- Si (at 590 nm): extinction coefficient (measured) 0.02